Measured properties

| composition | activation energy of diffusion [kJ/mol], measured |
|---|---|
| Ti0.913Fe0.087 (for Fe, 1123 to 1523 K) | 204 |